Laboratory data

| formula | Debye temperature [K], measured |
|---|---|
| Y2.9Ce0.1Fe5O12 (Ia-3d, garnet, Mössbauer Debye temperature of octahedral 16a Fe site only, for Fe) | 353 |
| Ir (from specific heat between 1/3 and 2/3 of theta, calorimetric) | 285 |
| Sn (grey, calorimetric) | 212 |
| Mo (bcc) | 460 |
| Ba0.6K0.4BiO3 (Pm-3m, polycrystal, cubic perovskite, low-temperature limit from T^3 term, calorimetric) | 324 |
| KCl (cubic) | 235 |
| CaF2 (from heat capacity at T near half theta, calorimetric) | 470 |
| Cu (low-temperature limit T to 0, from elastic data, elastic) | 345 |
| MgO (periclase) | 946 |
| FeIr(CN)6 (from Mössbauer recoilless fraction, probes Fe atoms only) | 177 |
| Ti0.9Al0.1 (α, calorimetric) | 413 |
| Ca (approximate value) | 230 |